Values from experiment

MgCO3(H2O)3 (Pmmm, nesquehonite) was studied experimentally, and its density equals 1.9 g/cm³. As measured, KCl (rocksalt) is found to have a density of 2 g/cm³. As measured, Ta42Ni36Co22 (amorphous) is found to have a density of 13 g/cm³. RbF (Fm-3m, NaCl structure, X-ray density, 298 K) was studied experimentally, and its density equals 3.8 g/cm³. Co2SiO4 (orthorhombic, 298 K) was studied experimentally, and its density equals 4.6 g/cm³. MgAl2O4 (750 K) was studied experimentally, and its density equals 3.5 g/cm³. Mg3N2 (298 K) was studied experimentally, and its density equals 2.7 g/cm³. As measured, NaBr (Fm-3m, NaCl structure, X-ray density, 298 K) is found to have a density of 3.2 g/cm³. Fe3.2Ge2 (P63/mmc, β) was studied experimentally, and its density equals 7.8 g/cm³. SiO2 (quartz, natural silica filler) was studied experimentally, and its density equals 2.6 g/cm³. CaWO4 (scheelite) was studied experimentally, and its density equals 6 g/cm³. As measured, Ca3Cr2Si3O12 (uvarovite, X-ray density, synthetic end member) is found to have a density of 3.9 g/cm³.